Al (standard enthalpy of atomisation at 298.15 K, 298 K) | experimental | cohesive energy 330 kJ/mol
Cs (enthalpy of atomization at 25 C, 298 K) | experimental | cohesive energy 78.2 kJ/mol
Au (standard atomisation enthalpy) | experimental | cohesive energy 369 kJ/mol
Pu (sublimation enthalpy to monatomic gas at 298 K, 298 K) | experimental | cohesive energy 352 kJ/mol
Mg (standard atomisation enthalpy) | experimental | cohesive energy 150 kJ/mol
Cu (heat of sublimation at 25 C, 298 K) | experimental | cohesive energy 338 kJ/mol
NaNO3 (enthalpy of atomisation at 298.15 K, 298.15 K) | experimental | cohesive energy 1795.4 kJ/mol
Cr (atomisation enthalpy at 298 K, 298 K) | experimental | cohesive energy 398 kJ/mol
Co (hcp, standard enthalpy of atomisation, 298 K) | experimental | cohesive energy 428 kJ/mol
W (bcc, heat of atomization at 298 K, 298 K) | experimental | cohesive energy 846 kJ/mol
Nb (0 K) | experimental | cohesive energy 722.8 kJ/mol
Rh (atomisation enthalpy at 298 K, 298 K) | experimental | cohesive energy 557 kJ/mol
B (enthalpy of atomisation) | experimental | cohesive energy 562.7 kJ/mol
Mo (standard enthalpy of atomisation at 298.15 K, 298 K) | experimental | cohesive energy 658.1 kJ/mol
Ni (fcc, heat of atomization at 298 K, 298 K) | experimental | cohesive energy 426 kJ/mol
Yb (sublimation enthalpy to monatomic gas at 298 K, 298 K) | experimental | cohesive energy 152.3 kJ/mol
Tm (atomisation enthalpy at 298 K, 298 K) | experimental | cohesive energy 232.2 kJ/mol
Ar (Fm-3m, fcc, extrapolated to 0 K) | experimental | cohesive energy 7.74 kJ/mol
Ag2O (enthalpy of atomisation at 298.15 K, 298.15 K) | experimental | cohesive energy 849.32 kJ/mol
K (Im-3m, A2 (bcc), enthalpy of sublimation at 298 K, 298 K) | experimental | cohesive energy 89.2 kJ/mol
Pa (atomisation enthalpy at 298 K from standard-state element, 298 K) | experimental | cohesive energy 563 kJ/mol
Cu (0 K) | experimental | cohesive energy 336.2 kJ/mol
HgCl2 (enthalpy of atomisation at 298.15 K, 298.15 K) | experimental | cohesive energy 529 kJ/mol
Ca (enthalpy of sublimation to gaseous atoms) | experimental | cohesive energy 177 kJ/mol
Co (enthalpy of atomization at room temperature, 298 K) | experimental | cohesive energy 426 kJ/mol
Sn (sublimation enthalpy to monatomic gas at 298 K, 298 K) | experimental | cohesive energy 302.1 kJ/mol
Pr (enthalpy of formation of the gas at 298 K, 298 K) | experimental | cohesive energy 355.6 kJ/mol
K (standard enthalpy of atomization at 25 C, most stable form, 298 K) | experimental | cohesive energy 89.6 kJ/mol
La (atomisation enthalpy) | experimental | cohesive energy 431 kJ/mol
Co (standard enthalpy of atomization) | experimental | cohesive energy 426 kJ/mol
Cs (sublimation enthalpy at 298 K, 298 K) | experimental | cohesive energy 76.7 kJ/mol
Pt (heat of sublimation) | experimental | cohesive energy 563.4 kJ/mol